Experimental results

- Mn2P2O7 (for Mn, 195 to 770 K): effective paramagnetic moment (lab-measured) 6.05 μB
- NdOs4As12 (Im-3, filled skutterudite, for Nd): effective paramagnetic moment (lab-measured) 3.66 μB
- N2H6FeF5 (for Fe): effective paramagnetic moment (lab-measured) 5.95 μB
- Co0.2Zn0.8Al2O4 (Fd-3m, spinel, different preparation conditions, for Co): effective paramagnetic moment (lab-measured) 3.94 μB
- Mn5Ge3 (P63/mcm, D8_8, for Mn): effective paramagnetic moment (lab-measured) 3.3 μB
- Ni (for Ni): effective paramagnetic moment (lab-measured) 1.61 μB
- EuRu4Sb12 (polycrystal, filled skutterudite, Curie-Weiss fit above 10 K, for Eu): effective paramagnetic moment (lab-measured) 7.2 μB
- PrGa2 (P6/mmm, AlB2 type, for Pr): effective paramagnetic moment (lab-measured) 3.6 μB
- Zr40Cu54Gd6 (amorphous, fitted above 85 K, for Gd): effective paramagnetic moment (lab-measured) 8.03 μB
- YbFe4Sb12 (Im-3, polycrystal, filled skutterudite, per formula unit (one Yb), fit above 100 K, may include Fe4Sb12 contribution, for Yb): effective paramagnetic moment (lab-measured) 3.09 μB
- GdC2 (for Gd, 70 to 400 K): effective paramagnetic moment (lab-measured) 7.59 μB
- Pr2O2Se (hexagonal, for Pr): effective paramagnetic moment (lab-measured) 3.3 μB